## Pt (polycrystal, 293 K)
Experimental results
transverse speed of sound: 1680 m/s

## Zn4Si2O7(OH)2(H2O) (hemimorphite, single observed shear mode, near b-c plane; along = direction cosines, along [-0.01,-0.010,1.000], 298 K)
Experimental results
transverse speed of sound: 2140 m/s